Energy gap
- Ag2BaSiSe4: 1.83 eV
- Au5Ba: 0 eV